Measured properties

composition	melting point (measured) [°C]
Cr2N (hexagonal)	1590